Laboratory data

Ca2MgSi2O7 (at 589 nm, greatest principal value) by measurement -> refractive index 1.6
Mg3(AsO4)2(H2O)8 (at 589 nm, hoernesite, greatest principal value) by measurement -> refractive index 1.6
In0.53Ga0.47As (film, at 632.8 nm) by measurement -> refractive index 3.9
Ca4Al2O7(H2O)12 (at 589 nm, least principal value) by measurement -> refractive index 1.5
Ca4O3Br2(H2O)15 (at 589 nm, least principal value) by measurement -> refractive index 1.6
GaN (P63mc, wurtzite, long-wavelength value, extrapolated to 0 eV, in the basal plane, 300 K) by measurement -> refractive index 2.3
Cr (at 10600 nm) by measurement -> refractive index 11
BeAl2O4 (chrysoberyl, Cr-doped, along a) by measurement -> refractive index 1.7